Measured properties

compound	static permittivity (measured)
Zr0.752Hf0.248TiO4 (ceramic, at 8.5 GHz)	43.2
BaTi4O9 (ceramic, orthorhombic, microwave frequency)	38
Pb0.5Ca0.5Al0.5Nb0.5O3 (ceramic, perovskite, at microwave frequencies)	30
CdTe (300 K)	11
Al2O3 (film, 8 nm MBE gate dielectric)	9
TiO2 (P42/mnm, rutile, mean over directions)	114
Li2SO4(H2O) (eps33 component, monoclinic crystal)	4.95
LiNbO3 (R3c, clamped, congruent composition, along c)	29
SiC (approximate)	9.8
KNbO3 (orthorhombic, eps22, clamped, along b, 298 K)	780
CdTe (cubic, -43m)	9.4
InSb (300 K)	17.7
CdS (P63mc, wurtzite, along c)	8.73
BiNbO4 (ceramic, microwave, with 0.8 wt% V2O5 sintering aid, sintered 960 C)	42.7
Cd3P2	37
TlBr (1 kHz to 10 MHz, 298 K)	30.3
Sn (semiconducting tin)	24
CaSO4 (anhydrite)	6.6
LaBO3 (ceramic, at about 15 GHz, sintered at 1300 C)	11.8
Sr0.61Ba0.39Nb2O6 (along c)	900
Ba3MnTa2O9 (ceramic, microwave frequency, sintered in N2)	27
Mg3Si4O10(OH)2 (talc, along optic axis, 298 K)	8.9
H2 (solid, normal hydrogen, at melting point, 13.947 K)	1.287
H2O (ordinary ice, low-frequency limit of dipole dispersion, 273.05 K)	91.5